Laboratory data

CaO (ceramic, mean up to the upper temperature) was studied experimentally, and its linear thermal expansion coefficient equals 13.1 10⁻⁶/K.

As measured, MgO (cubic) is found to have a linear thermal expansion coefficient of 12.8 10⁻⁶/K.

As measured, RbTi2(PO4)3 (NZP type, along a, 301 to 1273 K) is found to have a linear thermal expansion coefficient of 1.88 10⁻⁶/K.

As measured, VB2 (hexagonal) is found to have a linear thermal expansion coefficient of 7.6 10⁻⁶/K.

As measured, Al (573 K) is found to have a linear thermal expansion coefficient of 25.5 10⁻⁶/K.

As measured, Al2O3 (ceramic, 99.6% alumina, 298 to 873 K) is found to have a linear thermal expansion coefficient of 7.5 10⁻⁶/K.

As measured, Zn is found to have a linear thermal expansion coefficient of 29.4 10⁻⁶/K.

As measured, Al2O3 (in the basal plane, 273 to 500 K) is found to have a linear thermal expansion coefficient of 6.1 10⁻⁶/K.

Cu (100 K) was studied experimentally, and its linear thermal expansion coefficient equals 10.46 10⁻⁶/K.

As measured, HfC (293 to 1273 K) is found to have a linear thermal expansion coefficient of 6.6 10⁻⁶/K.

As measured, In0.47Ga0.53As (300 K) is found to have a linear thermal expansion coefficient of 5.9 10⁻⁶/K.

As measured, InSb (300 K) is found to have a linear thermal expansion coefficient of 4.7 10⁻⁶/K.

As measured, Os (hexagonal, along a, 100 K) is found to have a linear thermal expansion coefficient of 3.51 10⁻⁶/K.

As measured, Pd (1200 K) is found to have a linear thermal expansion coefficient of 15.7 10⁻⁶/K.

Pb (typical value, moderate temperatures) was studied experimentally, and its linear thermal expansion coefficient equals 28.8 10⁻⁶/K.

As measured, Ag (293 K) is found to have a linear thermal expansion coefficient of 18.46 10⁻⁶/K.